compound	thermal conductivity (measured) [W/(m K)]
Y (973 K)	15
KI (273 K)	3.1
NbC (fcc)	30
SiO2 (α, in the basal plane, 300 K)	6.8
CaTiSiO5 (titanite, 293 K)	2.34
Lu2SiO5 (C2/c, monoclinic, undoped, 303 K)	4.9
TiO2 (along c, 300 K)	10.4
C (amorphous, 80 K)	0.56
Al2O3 (ceramic, substrate ceramic of density 3.6 g/cm3)	17
CaAl2Si2O8 (anorthite)	1.54
KGd(WO4)2 (Yb-doped, along c, 373 K)	3.4
UO2 (300 K)	8.4